Experimental results

NaCl (average of 17 experimental data sets) by measurement -> elastic constant C11 49 GPa